compound & method & refractive index \\
\hline
Al2O3 (α (ruby), doped with 0.05 wt% Cr3+, 298 K) & experiment & 1.76 \\
BaBr2 (at 589 nm, 298 K) & experiment & 1.75 \\
Ca3(AsO4)2(H2O)9 (at 589 nm, machatschkiite, in the basal plane) & experiment & 1.593 \\
SnO2 (at 589 nm, cassiterite, along c) & experiment & 2.1 \\